formula	microindentation hardness (lab-measured) [kgf/mm²]
ZnSe	137
NiSb2 (Pnnm, nisbite, 5 g load)	479
TaB (rhombic)	3130
PrB6 (100 g load)	2470
Se (amorphous, 273 K)	45.8
Ga2Se3 (F-43m, sphalerite, 20 g load)	316
Mn3B4	2000
TaB2 (P6/mmm, AlB2 type)	2500
CeSi2 (tetragonal)	540
InAs (load 20 g, extrapolated to crack-free impressions)	323
W2C	2470
TiB2 (hexagonal)	3370
W2B5 (Mo2B5 type, hexagonal D8h, 100 g load, boron-deficient W2B5-x)	2700
Fe2Ti	850
Sn (projected-area hardness from both Knoop diagonals, 0.98 N load, high-purity metal)	7.1
Mn0.61V0.26S (Fm-3m, α, quenched solid solution)	340